Reported measurements

As measured, BeO (ceramic, 97% dense, 373 K) is found to have a thermal conductivity of 215 W/(m K). N2 (solid, 10 K) was studied experimentally, and its thermal conductivity equals 1.45 W/(m K). BaTiO3 (ceramic, 296 K) was studied experimentally, and its thermal conductivity equals 4.5 W/(m K). As measured, Co (polycrystal, 100 K) is found to have a thermal conductivity of 168 W/(m K). As measured, Al2O3 (ceramic, refractory alumina, 1473.2 K) is found to have a thermal conductivity of 5.7 W/(m K). CaO (ceramic, corrected to zero porosity, 873 K) was studied experimentally, and its thermal conductivity equals 8.288 W/(m K). As measured, TiC (ceramic, typical value) is found to have a thermal conductivity of 30 W/(m K). Cs (solid) was studied experimentally, and its thermal conductivity equals 36.1 W/(m K).